As measured, NbH1.0 (4p3/2, for Nb) is found to have a core-level binding energy of 30.7 eV.

As measured, Al2O3 (Al 2p, for Al) is found to have a core-level binding energy of 74.1 eV.

As measured, Ir (5s, for Ir) is found to have a core-level binding energy of 95.2 eV.

FeS (Fe 3p, C 1s reference 285 eV, for Fe) was studied experimentally, and its core-level binding energy equals 55.8 eV.

As measured, Re (4f7/2, for Re) is found to have a core-level binding energy of 40.6 eV.

LiSO2F (film, 1s, component of mixed surface layer on Li, LiFSI electrolyte, for F) was studied experimentally, and its core-level binding energy equals 688.3 eV.

Si (2p, relative to valence band top, for Si) was studied experimentally, and its core-level binding energy equals 98.95 eV.

Na2SiO3 (amorphous, O 1s, non-bridging oxygen, glass, for O) was studied experimentally, and its core-level binding energy equals 530 eV.

KI (2s1/2, relative to conduction band bottom, for K) was studied experimentally, and its core-level binding energy equals 380.7 eV.

Co(OH)2 (Co 2p3/2, for Co) was studied experimentally, and its core-level binding energy equals 781 eV.

As measured, Mo0.95Re0.05S2 (4f7/2, Re-Re dimer, for Re) is found to have a core-level binding energy of 41.4 eV.

Ag2O (O 1s, for O) was studied experimentally, and its core-level binding energy equals 528.9 eV.

As measured, Cu2ZnSnS4 (film, 2p3/2; electrodeposited and sulfurised, for Cu) is found to have a core-level binding energy of 932.6 eV.

As measured, Se (3d5/2, for Se) is found to have a core-level binding energy of 55.5 eV.

As measured, Na2MoO4(H2O)2 (4p, referenced to C 1s = 290.0 eV, for Mo) is found to have a core-level binding energy of 47.4 eV.

As measured, Na (2p, doublet unresolved, for Na) is found to have a core-level binding energy of 30.5 eV.

As measured, K3Rh(NO2)6 (2p3/2, for K) is found to have a core-level binding energy of 293.3 eV.

MgO (O 1s, for O) was studied experimentally, and its core-level binding energy equals 531.2 eV.

FeP (P 2p, C 1s reference 285 eV, for P) was studied experimentally, and its core-level binding energy equals 129.9 eV.

As measured, NaCl (2p, for Cl) is found to have a core-level binding energy of 198 eV.

InP (In 3d; line overlaps with In2O3 in surface film, for In) was studied experimentally, and its core-level binding energy equals 444.2 eV.

As measured, BaHf0.5Ti0.5O3 (film, 4f7/2, for Hf) is found to have a core-level binding energy of 17.1 eV.

Ti (M1 (3s), for Ti) was studied experimentally, and its core-level binding energy equals 59 eV.

As measured, KBr (2p3/2, charging-corrected, relative to vacuum, for K) is found to have a core-level binding energy of 298.3 eV.